Values from experiment

SiB3 (orthorhombic) | experimental | density 2.52 g/cm³
Li0.25Nd0.75Mg0.25Ti0.75O3 (Pnma, perovskite, theoretical density from X-ray cell) | experimental | density 5.61 g/cm³
S (given as specific gravity) | experimental | density 2.07 g/cm³
Ca(UO2)2Si2O7(H2O)6 (uranophane) | experimental | density 3.8 g/cm³
Ta4AlC3 (β, 413 MAX phase, theoretical density from lattice parameters) | experimental | density 13.36 g/cm³
Li2SO4 (monoclinic) | experimental | density 2.22 g/cm³
BaTiSi3O9 (P-6c2, benitoite, natural gem, given as specific gravity) | experimental | density 3.67 g/cm³
NaCaSr3Y(CO3)6(H2O)3 (P1, donnayite-(Y), measured specific gravity) | experimental | density 3.3 g/cm³
OsS2 (Pa-3, erlichmanite, pyrite type) | experimental | density 9.52 g/cm³
Bi4Te2S (R-3m, joséite-B) | experimental | density 8.44 g/cm³
Lu3Al5O12 (Ce- or Pr-doped) | experimental | density 6.7 g/cm³
Na (bcc) | experimental | density 0.97 g/cm³
NaSr3Al3F16 (metajarlite) | experimental | density 3.78 g/cm³
(CO2)7.42(H2O)46 (Pm-3n, structure I clathrate hydrate, from lattice parameter and cage occupancy, 173 K) | experimental | density 1.14 g/cm³
LiMn2O4 (Fd-3m, spinel, theoretical (X-ray) density) | experimental | density 4.2 g/cm³
LaSi2 (I41/amd, ThSi2 type) | experimental | density 5.14 g/cm³